Measured properties

As measured, GaAs (maximum Zn concentration in diffusion profile, undoped host, for Zn, 773 K) is found to have a solid solubility of 4e+19 per cm³.
SiC (film, (0001) face, epitaxial growth on (0001) face, for Ga, 2073 K) was studied experimentally, and its solid solubility equals 1.2e+19 per cm³.
As measured, Ge (maximum, for As, 1073 K) is found to have a solid solubility of 7e+19 per cm³.
Si (maximum equilibrium (retrograde) solubility, for Ga) was studied experimentally, and its solid solubility equals 4e+19 per cm³.
As measured, Si (for P, 1373 K) is found to have a solid solubility of 1.4e+21 per cm³.
Si (for N, 1673 K) was studied experimentally, and its solid solubility equals 4.5e+15 per cm³.
As measured, Ge (for Pb, 1073 K) is found to have a solid solubility of 4e+17 per cm³.
As measured, Si (for In, 1373 to 1423 K) is found to have a solid solubility of 1.8e+18 per cm³.